Laboratory data

compound, source, Young's modulus [GPa]
"TiN (film, typical coating value)", experimental, 500
"SiC (whisker, tensile)", experimental, 490
Al2O3 (ceramic), experimental, 342
Pr, experimental, 37.3
"BN (ceramic, hexagonal, hot-pressed, parallel to pressing direction)", experimental, 75.8
"MgAl2O4 (ceramic, extrapolated to zero porosity)", experimental, 276
"AlN (P63mc, ceramic, wurtzite, sintered)", experimental, 308
"NbBe12 (I4/mmm, D2b, highly anisotropic compound)", experimental, 220
"SiC (ceramic, typical value)", experimental, 345
"BaTiO3 (ceramic, perovskite, poled ceramic of density 5.5 g/cm3)", experimental, 110
SiO2 (amorphous), experimental, 78.1
"Bi (rhombohedral, 293 K)", experimental, 31.36
"ZnS (film, evaporated film)", experimental, 54
Ag (293 K), experimental, 81.6
"Si ((100) face, indentation modulus on (100) wafer, nanoindentation, 298 K)", experimental, 180
"AlN (ceramic, commercial substrate)", experimental, 310